GaP (direct exciton, not the indirect fundamental edge) by measurement -> exciton binding energy 5 meV
GaN (P63mc, wurtzite, A exciton, low temperature) by measurement -> exciton binding energy 25 meV
ZnS (F-43m, zinc blende) by measurement -> exciton binding energy 37 meV
GaAs (free exciton) by measurement -> exciton binding energy 4.2 meV
GaP (indirect exciton) by measurement -> exciton binding energy 22 meV
AlN (P63mc, wurtzite) by measurement -> exciton binding energy 57 meV
C (Fd-3m, diamond, indirect exciton, approximate) by measurement -> exciton binding energy 80 meV
InP (1.2 to 2.1 K) by measurement -> exciton binding energy 4.8 meV